{"formula": "Cs (heat of atomization at 25 C, 298 K)", "source": "measured", "cohesive energy [kJ/mol]": 78}
{"formula": "CaF2 (enthalpy of atomization at 25 C, 298 K)", "source": "measured", "cohesive energy [kJ/mol]": 1550}
{"formula": "Ge (atomization enthalpy at 0 K, 0 K)", "source": "measured", "cohesive energy [kJ/mol]": 372}
{"formula": "Cu (enthalpy of atomisation at 298 K, not 0 K, 298 K)", "source": "measured", "cohesive energy [kJ/mol]": 337}
{"formula": "Pr (enthalpy of atomization at 298.15 K, 298.15 K)", "source": "measured", "cohesive energy [kJ/mol]": 356}
{"formula": "AuBr", "source": "measured", "cohesive energy [kJ/mol]": 494}
{"formula": "Bi (standard enthalpy of atomization at 298 K, 298 K)", "source": "measured", "cohesive energy [kJ/mol]": 208}
{"formula": "Ti (standard enthalpy of atomization)", "source": "measured", "cohesive energy [kJ/mol]": 473}
{"formula": "PbCO3 (298 K)", "source": "measured", "cohesive energy [kJ/mol]": 2360}
{"formula": "Tc (standard enthalpy of atomisation)", "source": "measured", "cohesive energy [kJ/mol]": 648}
{"formula": "Mo (enthalpy of atomization from standard state, 298 K)", "source": "measured", "cohesive energy [kJ/mol]": 659}
{"formula": "Mg (enthalpy of atomisation at 298.15 K, 298 K)", "source": "measured", "cohesive energy [kJ/mol]": 144}
{"formula": "La (heat of atomisation)", "source": "measured", "cohesive energy [kJ/mol]": 431}
{"formula": "Al (enthalpy of atomization at 298 K, from standard state, 298 K)", "source": "measured", "cohesive energy [kJ/mol]": 330}
{"formula": "Mg (standard enthalpy of atomization, 298 K)", "source": "measured", "cohesive energy [kJ/mol]": 146}
{"formula": "Ir (Fm-3m, fcc, standard enthalpy of atomization, 298 K)", "source": "measured", "cohesive energy [kJ/mol]": 669}